Reported measurements

Measurements on InAs yield an elastic constant C11 of 83 GPa. By experiment, one obtains for MgAl2O4 (Fd-3m, spinel, 298 K) an elastic constant C11 of 299 GPa.